Experimental results

Experiment gives SiC (F-43m, β, lattice diffusion, for Si, 2233 to 2533 K) an activation energy of diffusion of 911 kJ/mol.